Reported measurements

Experiment gives POFCl2 a melting point of 192.9 K. Experiments find that Fe2SiO4 (fayalite) has a melting point of 1480 K.